Reported measurements

| compound | activation energy of diffusion [kJ/mol], measured |
|---|---|
| Ca (Im-3m, bcc, for U, 773 to 1073 K) | 146 |
| Al2O3 (chemically polished or ion-milled surface, for O) | 665 |